Measured properties

## FePt (P4/mmm, film, L1_0, Fe/Fe30.5Pt69.5 multilayer annealed at 800 C)
Lab-measured results
magnetic anisotropy constant: 3.5 MJ/m³